Values from experiment

[measured] Ti0.9V0.1C0.4H0.95 (fcc): density = 4.517 g/cm³
[measured] Ba0.5K0.5BiO3 (theoretical density of ideal crystal): density = 7.363 g/cm³
[measured] Fe2O3: density = 5.3 g/cm³
[measured] Rh (cubic, listed as specific gravity): density = 12.5 g/cm³